Ge3N4 (298 K) was studied experimentally, and its standard entropy equals 167 J/(mol K).

As measured, TiBr3 (R-3, 298 K) is found to have a standard entropy of 182 J/(mol K).

As measured, AuCl3 (298 K) is found to have a standard entropy of 148.11 J/(mol K).

Cd (298 K) was studied experimentally, and its standard entropy equals 51.5 J/(mol K).

As measured, NiCl2 (298.15 K) is found to have a standard entropy of 97.65 J/(mol K).

Cu (298 K) was studied experimentally, and its standard entropy equals 33.35 J/(mol K).

Si (diamond, 298 K) was studied experimentally, and its standard entropy equals 18.8 J/(mol K).

As measured, B4C (298 K) is found to have a standard entropy of 27.13 J/(mol K).